Measured properties

Nb (273 K) by measurement -> resistivity 13.3 μΩ cm
Np (99 wt% purity, corrected for thermal expansion, 295 K) by measurement -> resistivity 116 μΩ cm
Sn (commercially pure, 293 K) by measurement -> resistivity 12.6 μΩ cm
Cu0.418Pd0.582 (30 wt% Cu, 273 K) by measurement -> resistivity 46.5 μΩ cm
Ti (printed as conductivity) by measurement -> resistivity 42 μΩ cm
Y (P63/mmc, hcp, 673 K) by measurement -> resistivity 133.5 μΩ cm
TiNi by measurement -> resistivity 80 μΩ cm
Li (bcc, 293 K) by measurement -> resistivity 9.446 μΩ cm
Os (293 K) by measurement -> resistivity 9.52 μΩ cm
UBe13 (polycrystal, low-temperature Kondo-lattice maximum, approximate, 2.5 K) by measurement -> resistivity 250 μΩ cm
Cd (P63/mmc, hcp, 293 K) by measurement -> resistivity 7.7 μΩ cm
Al (high purity, 298 K) by measurement -> resistivity 2.71 μΩ cm
Cu (293 K) by measurement -> resistivity 1.67 μΩ cm
Ti (approximate value, 298 K) by measurement -> resistivity 40 μΩ cm
Cu (copper winding wire, 293 K) by measurement -> resistivity 1.72 μΩ cm
Cu (polycrystal, 900 K) by measurement -> resistivity 6.041 μΩ cm
Pt (bulk electrical conductivity) by measurement -> resistivity 10 μΩ cm
Al0.945Mg0.055 (polycrystal, 300 K) by measurement -> resistivity 5.36 μΩ cm
Ta (293 K) by measurement -> resistivity 13.56 μΩ cm
Pb (polycrystal, 298 K) by measurement -> resistivity 21.2 μΩ cm
Sn (99.95% pure, 293 K) by measurement -> resistivity 11.5 μΩ cm
Cr2AlC (MAX phase, residual resistivity ratio 4.9, 300 K) by measurement -> resistivity 74 μΩ cm
Ni0.69Fe0.31 (fcc, nominal composition, guide value) by measurement -> resistivity 20 μΩ cm
Gd (P63/mmc, hcp, 295 K) by measurement -> resistivity 140 μΩ cm